Measured properties

[measured] CaMnSiO4: Néel temperature = 9 K
[measured] GdBa2Cu3O7 (rare-earth moment ordering; oxygen content 7-x): Néel temperature = 2.1 K
[measured] RbFeBr3 (P63cm, KNiCl3 type, upper of two transitions, to partially disordered phase, zero field): Néel temperature = 5.6 K
[measured] HoBa2Cu3O7 (rare-earth moment ordering; oxygen content 7-x): Néel temperature = 0.17 K
[measured] GdFeO3 (Pnma, Gd sublattice ordering, Fe orders far higher, for Gd): Néel temperature = 2.6 K
[measured] GdAg (Pm-3m, CsCl type): Néel temperature = 133 K
[measured] Ho (hcp): Néel temperature = 132 K
[measured] CsNi0.98Mg0.02F3 (CsNiF3 doped with 2% Mg): Néel temperature = 2.4 K
[measured] CuFeO2 (R-3m, 3R delafossite, upper transition, to partially disordered amplitude-modulated state): Néel temperature = 14 K
[measured] ErBa2Cu3O6.87 (powder, Er sublattice ordering): Néel temperature = 0.58 K
[measured] LiMnPO4: Néel temperature = 35 K
[measured] Tb2PdSi3: Néel temperature = 24 K
[measured] GdB4 (approximate): Néel temperature = 41 K
[measured] LaFeO3 (perovskite): Néel temperature = 740 K
[measured] DyVO4 (approximate): Néel temperature = 3 K
[measured] Pt3Fe (ordered stoichiometric alloy): Néel temperature = 170 K